In the laboratory, Fe (α, along [111], 293 K) shows a longitudinal speed of sound of 6.5 km/s.
According to lab measurements, Na0.47Ca0.53Al1.53Si2.47O8 (plagioclase, along [100]) has a longitudinal speed of sound of 6.1 km/s.